Experiment gives Fe7Se8 (α, 298.15 K) a formation enthalpy of -464 kJ/mol.